Experimental results

- Np (Im-3m, γ, bcc): unit cell (measured) a = 3.52 Å